Laboratory data

TeBr4 (298 K) by measurement -> formation enthalpy -45.5 kcal/mol
P2O5 by measurement -> formation enthalpy -367 kcal/mol
NH2OH (solid) by measurement -> formation enthalpy -27.6 kcal/mol
NaBO2 (polycrystal, 298 K) by measurement -> formation enthalpy -234 kcal/mol
H2TeO4(H2O)2 (298 K) by measurement -> formation enthalpy -306.6 kcal/mol
MnSn2 (298 K) by measurement -> formation enthalpy -6.55 kcal/mol
PuAl4 (298 K) by measurement -> formation enthalpy -34.4 kcal/mol
TlI (α, 298 K) by measurement -> formation enthalpy -29.56 kcal/mol